Measured properties

HMgPO4(H2O)7 (at 589 nm, greatest principal value) | measured | refractive index 1.486
TiO2 (film, crystalline sol-gel coating) | measured | refractive index 2.3
LiTaO3 (at 1000 nm, in the basal plane) | measured | refractive index 2.131
Na2AlSi3O8(OH) (at 589 nm, ussingite, biaxial crystal) | measured | refractive index 1.508
CaFeSi2O6 (at 589 nm, hedenbergite, greatest principal value) | measured | refractive index 1.748
Lu2O3 (ceramic, at 532 nm) | measured | refractive index 1.93
C (Fd-3m, diamond, visible light) | measured | refractive index 2.415
Hf (at 443 nm, along c) | measured | refractive index 2.54
Fe2(SO4)3(H2O)9 (at 589 nm, middle principal value) | measured | refractive index 1.536
CeO2 (Fm-3m, fluorite, visible) | measured | refractive index 2.1
ZnO (at 600 nm, hexagonal (6mm), along c) | measured | refractive index 2.015
ZnSe (infrared window material) | measured | refractive index 2.4
ZnS (at 600 nm, Kodak Irtran 2) | measured | refractive index 2.37
Na3Mg(CO3)2Cl (at 589 nm, northupite) | measured | refractive index 1.51
Gd2SiO5 (at 430 nm) | measured | refractive index 1.85
NaH2AsO4(H2O)1 (at 535 nm, greatest principal value) | measured | refractive index 1.5647
MgF2 (at 632 nm) | measured | refractive index 1.37
Sm4(SiO4)3 (at 589 nm, least principal value) | measured | refractive index 1.84
(NH4)3H(SO4)2 (at 589 nm, letovicite, triclinic, greatest principal value) | measured | refractive index 1.525
Si (at 1000 nm, 298 K) | measured | refractive index 3.57
SbSI (at 633 nm, II (ferroelectric), along b, 285 K) | measured | refractive index 3.57
BaTiO3 (at 546 nm, in the basal plane) | measured | refractive index 2.44
Dy2O3 (at 589 nm, cubic, 298 K) | measured | refractive index 1.9757
CsF (emission peak 390 nm) | measured | refractive index 1.48